Laboratory data

formula	standard entropy (experimental) [J/(mol K)]
RbF (Fm-3m, rock-salt, 298 K)	75
HgI2 (yellow, 298 K)	190
Si2N2O (sinoite, 298.15 K)	44
Fe2ZnO4 (cubic)	152
PbTe (Fm-3m, altaite, 298.15 K)	110
La2Se3 (cubic, 298 K)	202